Measured properties

In the laboratory, Cu (polycrystal, commercially pure, deoxidised) shows a density of 8900 kg/m³.

According to lab measurements, Sn (β-Sn, 288 K) has a density of 7298 kg/m³.

In the laboratory, Nd2Zr2O7 (Fd-3m) shows a density of 6270 kg/m³.

In the laboratory, Cu (typical engineering value) shows a density of 8900 kg/m³.

According to lab measurements, Re (hcp) has a density of 21010 kg/m³.

According to lab measurements, Yb (β, fcc) has a density of 6966 kg/m³.

In the laboratory, C0.4H0.6 (amorphous, film, a-C:H, rf-PECVD) shows a density of 1490 kg/m³.

According to lab measurements, Pd (100 K) has a density of 12100 kg/m³.